Table 3. Band gap of some solids
Material	E_g (eV)
titanium(IV) nitride (Ti3N4)	0.93
BaTi(PO4)2	3.8